Values from experiment

Experiment gives Ni (low-temperature limit, calorimetric) a Debye temperature of 440 K. Experiment gives In (low-temperature limit, normal state, calorimetric) a Debye temperature of 109 K. Experiment gives Ni3Al (from measured elastic moduli, elastic) a Debye temperature of 462 K. Experiments find that Na0.7WO3 (cubic, Hill average of measured adiabatic single-crystal elastic constants, elastic, 436 K) has a Debye temperature of 558.4 K.